Reported measurements

Q: What thermal conductivity has been measured for SiC (ceramic, sintered, 298 K)?
A: 126 W/(m K).

Q: What thermal conductivity has been measured for Al (building-material table)?
A: 208 W/(m K).

Task: give the experimental result for Al2O3 (ceramic, packaging-grade ceramic, density 3.6 g/cm3).
Answer: thermal conductivity 22 W/(m K)

Q: What thermal conductivity has been measured for C (graphite, approximate value, in the basal plane, 298 K)?
A: 2000 W/(m K).

Q: What thermal conductivity has been measured for C (film, diamond, nanocrystalline)?
A: 1200 W/(m K).

Q: What thermal conductivity has been measured for SiO2 (amorphous, vitreous silica, apparent, may include radiative transfer, 373 K)?
A: 1.7 W/(m K).

Task: give the experimental result for Bi2Te3 (polycrystal, total, bulk with micro-sized grains, approximate, 298 K).
Answer: thermal conductivity 1.5 W/(m K)

Task: give the experimental result for Sn (293 K).
Answer: thermal conductivity 64.02 W/(m K)

Q: What thermal conductivity has been measured for C (graphite, pyrolytic graphite, perpendicular to layers, along c, 300 K)?
A: 10 W/(m K).

Task: give the experimental result for Yb0.05Y0.95AlO3 (along a, 100 K).
Answer: thermal conductivity 21.1 W/(m K)

Q: What thermal conductivity has been measured for In2O3 (300 K)?
A: 10 W/(m K).

Q: What thermal conductivity has been measured for H2O (ice, 273 K)?
A: 2.3 W/(m K).

Q: What thermal conductivity has been measured for Ta (298 K)?
A: 54 W/(m K).

Task: give the experimental result for Tm (hcp, 293 K).
Answer: thermal conductivity 17 W/(m K)

Q: What thermal conductivity has been measured for SiC (ceramic, α, hot-pressed with 2 wt% BeO, 298 K)?
A: 270 W/(m K).

Task: give the experimental result for TiNiSn (polycrystal, half-Heusler, approximate, total, 298 K).
Answer: thermal conductivity 9 W/(m K)

Task: give the experimental result for NaCl.
Answer: thermal conductivity 6 W/(m K)

Task: give the experimental result for Cu.
Answer: thermal conductivity 414.07 W/(m K)

Task: give the experimental result for Ga2O3 (β, along [001], 300 K).
Answer: thermal conductivity 21 W/(m K)

Q: What thermal conductivity has been measured for YAlO3 (orthorhombic distorted perovskite)?
A: 12.56 W/(m K).

Q: What thermal conductivity has been measured for Ti (1000 K)?
A: 20.8 W/(m K).

Task: give the experimental result for Al2O3 (R-3c, ceramic, α (corundum), 99.5% alumina, 3.87 g/cm3, 673 K).
Answer: thermal conductivity 12.1 W/(m K)

Q: What thermal conductivity has been measured for Pt (fcc, 298 K)?
A: 70 W/(m K).

Task: give the experimental result for Bi2S2.91Cl0.09 (Pnma, polycrystal, orthorhombic Bi2S3 type, lattice part, over 90% dense, textured, perpendicular to pressing direction, 298 K).
Answer: thermal conductivity 0.545 W/(m K)

Task: give the experimental result for TiO2 (ceramic, 773 K).
Answer: thermal conductivity 4.5 W/(m K)

Task: give the experimental result for Be (160 K).
Answer: thermal conductivity 390.7 W/(m K)

Task: give the experimental result for BN (film, hexagonal, 2 layers, suspended, exfoliated, in the basal plane, 300 K).
Answer: thermal conductivity 646 W/(m K)

Q: What thermal conductivity has been measured for Al2O3 (ceramic, 99.6% pure alumina)?
A: 27 W/(m K).

Task: give the experimental result for Ho (polycrystal, 80 K).
Answer: thermal conductivity 15 W/(m K)

Q: What thermal conductivity has been measured for Fe (500 K)?
A: 61 W/(m K).

Q: What thermal conductivity has been measured for TiC (polycrystal, influenced by direct radiation transmission, 1773 K)?
A: 45 W/(m K).

Task: give the experimental result for KCl (from smoothed fit to data, 120 K).
Answer: thermal conductivity 19.845 W/(m K)